| compound | formation enthalpy [kJ/mol], experimental |
|---|---|
| PbO (litharge, tetragonal, 298 K) | -219.3 |
| TiB (orthorhombic, 298 K) | -160.2 |
| Al2O3 (rhombohedral, 298 K) | -1678.5 |
| GaAs (cubic) | -72 |
| LiNO3 (298 K) | -482.33 |
| Sm2(SO4)3(H2O)8 (monoclinic) | -6299 |
| Zr(SO4)2 (298 K) | -2217.1 |
| Mo3Si | -113 |
| FeS2 (marcasite, 298 K) | -169.5 |
| Tb2O3 | -1830.1 |
| Au0.875Sn0.125 (ζ, 273 K) | -3.33 |
| Ni3S2 | -210 |
| BeF2 (298 K) | -1014 |
| CuF2 (298.15 K) | -545.5 |
| BN (hexagonal, 298 K) | -252.5 |
| SrO | -588.1 |
| Mg3Si4O10(OH)2 (talc, from the elements, adjusted for consistency with phase equilibria, 298 K) | -5897.4 |
| TiBr4 (cubic, 298 K) | -619.7 |
| WO2 (298 K) | -560.3 |
| AgSbTe2 (298 K) | -44.5 |
| RbH (298 K) | -59 |
| Ga2O | -340 |
| P2O3 | -817.2 |
| FeS2 (Pa-3, pyrite, 298.15 K) | -171.54 |